Task: give the experimental result for RbHoSiS4 (orthorhombic).
Answer: unit cell a = 6.322 Å, b = 6.6 Å, c = 16.931 Å

Q: What unit cell has been measured for Mn3As (Mn3As type)?
A: a = 3.788 Å, b = 3.788 Å, c = 16.29 Å.

Q: What unit cell has been measured for CuPbTe2O7 (orthorhombic)?
A: a = 7.203 Å, b = 15.047 Å, c = 5.469 Å.

Q: What unit cell has been measured for LiGaGe2S6 (orthorhombic)?
A: a = 11.925 Å, b = 22.647 Å, c = 6.831 Å.

Task: give the experimental result for Be3N2 (cI80).
Answer: unit cell a = 8.16 Å

Q: What unit cell has been measured for Na2Fe2F7 (P3121, trigonal weberite)?
A: a = 7.431 Å, c = 18.258 Å.

Q: What unit cell has been measured for Na2K3Ca10Al15(PO4)21(OH)7(H2O)26 (englishite, monoclinic)?
A: a = 38.43 Å, b = 11.86 Å, c = 20.67 Å.

Task: give the experimental result for BeSe (F-43m, zincblende (B3)).
Answer: unit cell a = 5.1 Å

Task: give the experimental result for Na (P63/mmc, hcp).
Answer: unit cell a = 3.77 Å, c = 6.15 Å

Task: give the experimental result for AcF3 (P-3c1, powder, LaF3 type, along a).
Answer: unit cell a = 7.41 Å

Task: give the experimental result for SiC (15R).
Answer: unit cell a = 3.079 Å

Task: give the experimental result for Tm2Fe17N2.7 (P63/mmc, Th2Ni17 type).
Answer: unit cell a = 8.58 Å, c = 8.47 Å

Task: give the experimental result for PrFeO3 (orthorhombic perovskite).
Answer: unit cell a = 5.495 Å, b = 5.578 Å, c = 7.81 Å

Q: What unit cell has been measured for NdFe12B6 (R-3m, SrNi12B6 type, metastable, impurity phase present, 298 K)?
A: a = 9.605 Å, c = 7.549 Å.

Q: What unit cell has been measured for LiMnRhO4 (Fd-3m, spinel)?
A: a = 8.3 Å.

Q: What unit cell has been measured for GdBa2Cu3O6 (tetragonal, oxygen-deficient)?
A: a = 3.877 Å, c = 11.81 Å.